Measured properties

- NaF (Fm-3m, NaCl type, for F, 903 to 1213 K): activation energy of diffusion (measured) 3.1 eV
- UO2 (Fm-3m, fluorite, stoichiometric, intrinsic, for O): activation energy of diffusion (measured) 2.6 eV
- HgTe (for Zn, 523 to 623 K): activation energy of diffusion (measured) 0.6 eV
- Cr0.382Ni0.618 (fcc, for Ni, 1222 to 1633 K): activation energy of diffusion (measured) 2.1 eV
- Ta (bcc, above -20 C, small H concentration, for H): activation energy of diffusion (measured) 0.14 eV
- NaCl (intrinsic region, for Na, 833 to 993 K): activation energy of diffusion (measured) 1.8 eV
- Cu (fcc, for Cu, 971 to 1334 K): activation energy of diffusion (measured) 2.2 eV
- Fe (lattice diffusion, for H, 322 to 779 K): activation energy of diffusion (measured) 0.073 eV
- Ge (for Cu, 623 to 1023 K): activation energy of diffusion (measured) 0.33 eV
- GaAs (film, intrinsic, As-rich (about 1 atm As), for Ga): activation energy of diffusion (measured) 3.7 eV
- GaAs (implanted Cd, n-type, for Cd): activation energy of diffusion (measured) 2.3 eV
- Cu (Fm-3m, fcc, for Ni): activation energy of diffusion (measured) 2.4 eV
- Nb (Im-3m, bcc, self-diffusion, for Nb): activation energy of diffusion (measured) 4.1 eV
- Fe (Im-3m, α (bcc), paramagnetic, for Fe): activation energy of diffusion (measured) 2.5 eV
- CuI (γ, for Cu): activation energy of diffusion (measured) 1.3 eV
- Zn (self-diffusion, accepted value, for Zn): activation energy of diffusion (measured) 0.9 eV
- K (self-diffusion, for K): activation energy of diffusion (measured) 0.42 eV
- Si (extrinsic, n > ni; D proportional to n/ni, for As): activation energy of diffusion (measured) 4 eV
- SiO2 (amorphous, fused silica, for H2O): activation energy of diffusion (measured) 0.79 eV
- Si (interstitial mechanism, for K): activation energy of diffusion (measured) 0.76 eV
- Nb (Im-3m, bcc, high-temperature regime, near and above Debye temperature, for H): activation energy of diffusion (measured) 0.11 eV
- CoSi2 (lattice diffusion, for Co): activation energy of diffusion (measured) 2.8 eV
- Zr0.98Nb0.02 (for Nb, 1173 to 1523 K): activation energy of diffusion (measured) 1.2 eV
- Th (Im-3m, β, bcc, for C, 1713 to 1988 K): activation energy of diffusion (measured) 1.2 eV
- Zr0.85Ca0.15O1.85 (for Zr): activation energy of diffusion (measured) 4 eV
- KCl (Bi3+ ion, for Bi, 548 to 673 K): activation energy of diffusion (measured) 0.63 eV
- GaAs (2 atm excess As pressure, for Ge): activation energy of diffusion (measured) 1.8 eV
- CdSe (saturated Cd pressure, for Cd, 873 to 1173 K): activation energy of diffusion (measured) 1.2 eV
- Cr2O3 (lattice diffusion, for Cr): activation energy of diffusion (measured) 6 eV
- ZnSe (for Se, 1133 to 1293 K): activation energy of diffusion (measured) 2.5 eV
- Zr (Im-3m, β (bcc), for Zr): activation energy of diffusion (measured) 1.2 eV
- Pd (α, for D, 218 to 333 K): activation energy of diffusion (measured) 0.21 eV